Reported measurements

Cr0.2Ni0.8 (polycrystal, for Ni, 1313 to 1548 K) by measurement -> activation energy of diffusion 68.5 kcal/mol